Measured properties

Experiment gives Pt (1200 K) a linear thermal expansion coefficient of 11 10⁻⁶/K.

Experiment gives HoB12 (300 to 1300 K) a linear thermal expansion coefficient of 5.2 10⁻⁶/K.

Experiments find that Be12Ta (provisional recommended values, ±10%, 1200 K) has a linear thermal expansion coefficient of 17 10⁻⁶/K.

Experiments find that ZnS (sphalerite) has a linear thermal expansion coefficient of 6.8 10⁻⁶/K.